composition & method & Schottky defect formation energy [eV] \\
\hline
KCl (673 to 973 K) & experiment & 2.2 \\
KCl (Fm-3m, NaCl structure, enthalpy) & experiment & 2.5 \\
KCl (Fm-3m, rock salt) & experiment & 2.5 \\
LiF (enthalpy per Schottky pair) & experiment & 2.5 \\
CsI & experiment & 1.8 \\
NaI & experiment & 2 \\
LiF & experiment & 2.4 \\